For CsLaGeS4, $E_g$ = 3.6 eV. CsCdGdSe3 possesses a forbidden gap of 2.6 eV. CsCdTbSe3 has a forbidden gap of about 2.67 eV. The conduction band of CsZnErTe3 lies 2.12 eV above its valence band.